formula & method & unit cell \\
\hline
Cs2NaLaCl6 (Fm-3m, elpasolite (cubic K2NaAlF6 type)) & experiment & a = 10.992 Å \\
Co(ClO4)2(H2O)6 (H4_11 (Mg(ClO4)2(H2O)6 type), pseudo-hexagonal cell) & experiment & a = 15.52 Å, c = 5.2 Å \\